Values from experiment

| formula | zone-centre TO phonon [THz], experimental |
|---|---|
| ZnSe (F-43m, zincblende) | 6 |